By experiment, one obtains for YBa2Cu3O7 (Pmmm, orthorhombic) a superconducting temperature of 90 K.
By experiment, one obtains for Cd a superconducting temperature of 0.52106 K.
Measurements on Ba24Si100 (P4132) yield a superconducting temperature of 1.55 K.
By experiment, one obtains for Ta (film, bcc, sputtered film at 4 to 5 kV) a superconducting temperature of 3.3 K.
By experiment, one obtains for Pd2ZrAl (polycrystal, Heusler, magnetic onset at 2.5 mT) a superconducting temperature of 3.1 K.
Measurements on RhNb yield a superconducting temperature of 4.1 K.
Measurements on Tl yield a superconducting temperature of 2.33 K.
Measurements on W2Zr yield a superconducting temperature of 2.16 K.